Reported measurements

formula & method & refractive index \\
\hline
ZnO (at 750 nm, hexagonal, in the basal plane) & experiment & 1.9662 \\
ThSiO4 (P21/c, at 589 nm, huttonite, natural type material, greatest principal value) & experiment & 1.922 \\
Pt (at 488 nm) & experiment & 1.94 \\
RbF (at 2000 nm, cubic) & experiment & 1.388 \\
KTaO3 (2 to 77 K) & experiment & 2.24 \\
Cu (at 480 nm, 298 K) & experiment & 1.15 \\
Ca(UO2)(CO3)2(H2O)5 (at 589 nm, zellerite, greatest principal value) & experiment & 1.697 \\
Li3As (at 589 nm) & experiment & 2.28 \\